[experimental] NH4FeF4: Néel temperature = 134.9 K
[experimental] PbFe0.5Ta0.5O3 (strongly sample dependent): Néel temperature = 180 K
[experimental] FeOOH (β): Néel temperature = 237 K
[experimental] Mn3PdN (perovskite): Néel temperature = 316 K
[experimental] Er (upper of two magnetic transitions): Néel temperature = 84 K
[experimental] Ho3Al5O12: Néel temperature = 0.8 K
[experimental] LiCrS2 (P-3m1, filled CdI2 type, approximate): Néel temperature = 55 K
[experimental] DyNi2B2C: Néel temperature = 11 K
[experimental] FeI2: Néel temperature = 9 K
[experimental] CeMg3 (Fm-3m, BiF3 type): Néel temperature = 3.5 K
[experimental] DyGa2 (hexagonal): Néel temperature = 11 K
[experimental] UO2 (Fm-3m, fluorite, sharp, probably first-order transition): Néel temperature = 30.8 K
[experimental] Sm0.1Ca0.6Sr0.3MnO3 (Pnma, G-type AFM, minority phase (about 5% of volume)): Néel temperature = 70 K
[experimental] ErCrO3 (Cr sublattice ordering): Néel temperature = 133 K
[experimental] La2CuO4 (orthorhombic, approximate): Néel temperature = 310 K
[experimental] AlCo2O4: Néel temperature = 30 K
[experimental] NpP (Fm-3m): Néel temperature = 130 K
[experimental] EuSe (also ferromagnetic order listed at 2.8 K): Néel temperature = 4.6 K
[experimental] BaFe2As2: Néel temperature = 140 K
[experimental] CsCoCl3: Néel temperature = 21.5 K
[experimental] Ba2LuRuO6 (double perovskite): Néel temperature = 35 K
[experimental] CuBrLaNb2O7: Néel temperature = 32 K
[experimental] Na3Co2SbO6 (zero field): Néel temperature = 6.7 K
[experimental] UPt3: Néel temperature = 5 K
[experimental] TmNi2B2C (body-centred tetragonal): Néel temperature = 1.5 K
[experimental] Gd0.5Er0.5Cr0.7Mn0.3O3 (Cr sublattice ordering, canted antiferromagnet, 100 Oe): Néel temperature = 103.91 K
[experimental] CsDy(MoO4)2: Néel temperature = 1.294 K
[experimental] Tm (P63/mmc, hcp, sinusoidal antiferromagnet, ferrimagnetic at 4 K): Néel temperature = 56 K
[experimental] CrTe0.25Sb0.75 (P63/mmc, NiAs type): Néel temperature = 520 K
[experimental] TbRhSn: Néel temperature = 18.4 K
[experimental] Ni2MnAl (B2/L2_1, slow-cooled): Néel temperature = 300 K
[experimental] Mn3NiN (upper limit of Gamma4g + Gamma5g antiferromagnetic structure): Néel temperature = 266 K